{"formula": "Ca0.8Sr0.1Yb0.1MnO3 (polycrystal, 1000 K)", "source": "experimental", "thermal conductivity [W/(m K)]": 2}
{"formula": "LaCo0.7Ni0.3O3 (300 K)", "source": "experimental", "thermal conductivity [W/(m K)]": 1.9}
{"formula": "Pb (373 K)", "source": "experimental", "thermal conductivity [W/(m K)]": 34}
{"formula": "C (Fd-3m, diamond, peak value, 100 K)", "source": "experimental", "thermal conductivity [W/(m K)]": 12000}
{"formula": "KI (typical, depends on purity and specimen size, 1 K)", "source": "experimental", "thermal conductivity [W/(m K)]": 100}
{"formula": "Na0.01Sn0.99Se (polycrystal, p-type, perpendicular to pressing direction, 800 K)", "source": "experimental", "thermal conductivity [W/(m K)]": 0.5}
{"formula": "Al (fcc, 298 K)", "source": "experimental", "thermal conductivity [W/(m K)]": 234}
{"formula": "U0.8Pu0.2O2 (95% dense, O/M = 2.00, 1773 K)", "source": "experimental", "thermal conductivity [W/(m K)]": 2.3}